Cu (98-99.9% pure, 873.15 K) by measurement -> thermal conductivity 354 W/(m K)
BaSnO3 (ceramic, cubic, 298 K) by measurement -> thermal conductivity 9.7 W/(m K)
Cu (Fm-3m, 500 K) by measurement -> thermal conductivity 388 W/(m K)
C (monolayer, graphene, in the basal plane, 660 K) by measurement -> thermal conductivity 632 W/(m K)
SiO2 (quartz, approximate value, along c) by measurement -> thermal conductivity 13 W/(m K)
SiC (4% porosity, 673 K) by measurement -> thermal conductivity 71 W/(m K)
SiO2 (amorphous, quartz glass, 1100 K) by measurement -> thermal conductivity 2 W/(m K)
B4C by measurement -> thermal conductivity 42 W/(m K)